Cu (373.2 K) | experimental | thermal conductivity 380 W/(m K)
Cr (average over an unstated temperature range, not a room-temperature value) | experimental | thermal conductivity 121 W/(m K)
CaCO3 (calcite, in the basal plane, 673 K) | experimental | thermal conductivity 2.1 W/(m K)
Cu (bonding wire) | experimental | thermal conductivity 394 W/(m K)
CaAl2Si2O8 (ceramic, anorthite, corrected to 100% density, 298 K) | experimental | thermal conductivity 1.5 W/(m K)
CeS (cubic, 293 K) | experimental | thermal conductivity 21 W/(m K)
C (graphite, pyrolytic, in the basal plane, 303 K) | experimental | thermal conductivity 1900 W/(m K)
Rh (fcc, 293 K) | experimental | thermal conductivity 151 W/(m K)
NaCl (292 K) | experimental | thermal conductivity 5.7 W/(m K)
U (773 K) | experimental | thermal conductivity 38 W/(m K)
Si3N4 (ceramic, reaction-bonded, gas pressure sintered with Y2O3-MgO additives) | experimental | thermal conductivity 99 W/(m K)
Cd (200 K) | experimental | thermal conductivity 99 W/(m K)
Pb (273 to 373 K) | experimental | thermal conductivity 34 W/(m K)
B4C (ceramic, typical recommended value, 298 K) | experimental | thermal conductivity 27 W/(m K)
HfB2 (ceramic, hexagonal, 298 K) | experimental | thermal conductivity 100 W/(m K)
Pt (2000 K) | experimental | thermal conductivity 99 W/(m K)
Al2O3 (ceramic, alpha, 673 K) | experimental | thermal conductivity 12 W/(m K)
W (1800 K) | experimental | thermal conductivity 100 W/(m K)
Pb0.999In0.001Te0.999I0.001 (polycrystal, lattice part, n-type SPS bulk, 300 K) | experimental | thermal conductivity 2 W/(m K)
Nb (Im-3m, bcc, 298 K) | experimental | thermal conductivity 54 W/(m K)
PuO2 (ceramic, sintered, zero porosity, 1500 K) | experimental | thermal conductivity 2.2 W/(m K)
CdTe (polycrystal, 273 K) | experimental | thermal conductivity 4.2 W/(m K)
Cu (144.3 K) | experimental | thermal conductivity 424 W/(m K)
Pb (173 K) | experimental | thermal conductivity 37 W/(m K)